Q: What density has been measured for H2Pt(OH)6 (C2/c)?
A: 4.17 g/cm³.